Experiments find that NaAlSi3O8 (low albite, triclinic; x2 parallel to b, x1 perpendicular to b and c) has an elastic constant C26 of -5.8 GPa. Experiment gives NaAlSi3O8 (low albite, x2 parallel to b, x1 perpendicular to b and c) an elastic constant C26 of -5.8 GPa.